Laboratory data

## (PbMg0.3333Nb0.6667O3)0.65(PbTiO3)0.35 (rhombohedral, near-morphotropic composition, approximate, along [001])
Measured results
piezoelectric coefficient d33: 1500 pC/N

## AlN (film)
Measured results
piezoelectric coefficient d33: 5.1 pC/N

## (K0.4Na0.6Nb0.96Sb0.04O3)0.96(Bi0.5K0.5Zr0.9Hf0.1O3)0.04 (ceramic, R-O-T phase coexistence, 298 K)
Measured results
piezoelectric coefficient d33: 451 pC/N

## Ba0.85Ca0.15Zr0.1Ti0.9O3 (ceramic, perovskite, at R-(O)-T phase boundary, 298 K)
Measured results
piezoelectric coefficient d33: 620 pC/N

## SrBi2Nb2O9 (ceramic, poled ceramic)
Measured results
piezoelectric coefficient d33: 10 pC/N

## CaBi2Ta2O9 (ceramic, bismuth layer-structured, m=2, poled ceramic, 298 K)
Measured results
piezoelectric coefficient d33: 5.4 pC/N

## Bi2WO6 (mono-domain, Z = a (polar), 298 K)
Measured results
piezoelectric coefficient d33: 27 pC/N

## Bi0.36Pb0.64Sc0.36Ti0.64O3 (ceramic, perovskite, high-field value, poled ceramic)
Measured results
piezoelectric coefficient d33: 700 pC/N

## K0.475Na0.475Li0.05Nb0.95Sb0.05O3 (ceramic, perovskite, 298 K)
Measured results
piezoelectric coefficient d33: 283 pC/N

## PbNb2O6 (ceramic, poled, ultrasonic frequency, 298 K)
Measured results
piezoelectric coefficient d33: 85 pC/N

## AlN (bulk)
Measured results
piezoelectric coefficient d33: 5.6 pC/N

## Na0.5Bi4.5Ti4O15 (ceramic, bismuth layer structure, m = 4, grain-oriented by hot forging, 0.1 wt% MnCO3 added)
Measured results
piezoelectric coefficient d33: 33.7 pC/N

## Ba0.936Ca0.064Ti0.904Sn0.096O3 (ceramic, rhombohedral-orthorhombic-tetragonal phase boundary, 298 K)
Measured results
piezoelectric coefficient d33: 570 pC/N

## BaTiO3 (P4mm, tetragonal, 298 K)
Measured results
piezoelectric coefficient d33: 191 pC/N

## K0.5Bi4.5Ti4O15 (ceramic, Aurivillius, 95% dense)
Measured results
piezoelectric coefficient d33: 21.2 pC/N

## In2Se3 (film, effective, converse effect, exfoliated)
Measured results
piezoelectric coefficient d33: 0.3 pC/N